Laboratory data

compound	thermal conductivity (experimental) [W/(cm K)]
SiC (P63mc, 4H, semi-insulating, along c, 298 K)	3.3
Si (n-type, 1.1e15 cm-3 P, peak value, 22 K)	51
SiO2 (amorphous, fused quartz, 1000 K)	0.028
Al (90 K)	4
W (Im-3m, bcc, 273 K)	1.7
TiC (sample density 4.77 g/cm3, 491.2 K)	0.36
SiO2 (amorphous, bulk, 528 K)	0.017